Bandgap
- CoLu₃: 0 eV
- CoU₆: 0 eV